For Li₂In₂SiS₆, E_g = 3.61 eV.

Rh₄Sc₅Si₁₀ is a metallic conductor, and has no band gap.

What is the band gap of trivanadium silicide (V₃Si)? It has none, as it is a metal.

The conduction band of Ag₈SiSe₆ lies around 0.97 eV above its valence band.